formula & method & refractive index \\
\hline
CdHg(SCN)4 (at 589.3 nm, along c, 293 K) & experiment & 1.7583 \\
Cs2Th(NO3)6 (at 589 nm, greatest principal value) & experiment & 1.613 \\
(NH4)2Ca2(SO4)3 (at 589 nm, only one index listed) & experiment & 1.532 \\
SiO (amorphous, at 633 nm) & experiment & 1.96 \\
Li2S2O6(H2O)2 (at 589 nm, orthorhombic, greatest principal value) & experiment & 1.5763 \\
KI (at 366.3 nm, 296 K) & experiment & 1.7423 \\
Cu (film, at 1690 nm) & experiment & 0.58 \\
K2Co(SO4)2(H2O)6 (at 589 nm, monoclinic, middle principal value) & experiment & 1.487 \\
Ca2SiB5O9(OH)5 (at 589 nm, howlite, Nova Scotia specimen, least principal value) & experiment & 1.586 \\
Ca4Al6Si6O24(CO3) (at 589 nm, meionite, along c, 298 K) & experiment & 1.56 \\
Mn2NaSi3O8(OH) (at 589 nm, serandite, greatest principal value) & experiment & 1.688 \\
CaSO4(H2O)2 (gypsum, approximate single value) & experiment & 1.5 \\
BeO (at 4000 nm, in the basal plane, 295 K) & experiment & 1.604 \\
Ni(AlO2)2 (at 589 nm) & experiment & 1.875 \\
InSb (at 620 nm, 298 K) & experiment & 4.29 \\
Li(N2H5)BeF4 (at 577 nm, along b, 298 K) & experiment & 1.4054 \\